Reported measurements

## SiC (33R, indirect, exciton energy gap (exciton binding energy not added), low temperature, optical absorption and luminescence)
Measured results
band gap: 3.0 eV

## Ta2O5 (film, approximate value, antireflection coating)
Measured results
band gap: 4.2 eV